- TmAu2: Néel temperature (experimental) 3.5 K
- Sr8La6Cu24O41: Néel temperature (experimental) 16 K
- Ni2MnGa0.5Al0.5 (Pm-3m, B2, as-quenched, approximate value): Néel temperature (experimental) 300 K
- ZnCr2O4 (Fd-3m, spinel): Néel temperature (experimental) 12 K
- HoCo2Si2 (I4/mmm): Néel temperature (experimental) 15 K
- NiO (NaCl type, rhombohedrally distorted): Néel temperature (experimental) 525 K
- GdAs: Néel temperature (experimental) 19 K
- CrAs (Pnma, MnP type, double helical order): Néel temperature (experimental) 250 K
- Tb0.6Y0.4Ni2B2C: Néel temperature (experimental) 9 K
- V8O15: Néel temperature (experimental) 7 K
- CoRh2S4 (Fd-3m, spinel): Néel temperature (experimental) 400 K
- Ag0.5Al0.5Cr2S4: Néel temperature (experimental) 7 K
- CoCl2 (hexagonal magnetic-ion lattice): Néel temperature (experimental) 25 K
- HoRh2Si2 (I4/mmm, ThCr2Si2 type, highest of three magnetic transitions, c-axis component orders): Néel temperature (experimental) 29.5 K
- Ho (hexagonal, onset of helical (spiral) order): Néel temperature (experimental) 133 K
- NdMnO3 (Pnma, orthorhombic perovskite, from maximum of dχ'/dT; competing weak ferromagnetism): Néel temperature (experimental) 64 K
- Ca3Fe2(SiO4)3 (Ia-3d, andradite): Néel temperature (experimental) 11.4 K
- MnS (fcc): Néel temperature (experimental) 165 K
- Tb0.5Ho0.5: Néel temperature (experimental) 184.5 K
- Fe2O3 (R-3c, α): Néel temperature (experimental) 956 K
- LuFeO3: Néel temperature (experimental) 622 K
- Sr2CoOsO6 (double perovskite, upper of two magnetic transitions): Néel temperature (experimental) 108 K
- UPt2Sn (P63/mmc, ZrPt2Al type): Néel temperature (experimental) 60 K
- Sr2GdRuO6 (double perovskite): Néel temperature (experimental) 36 K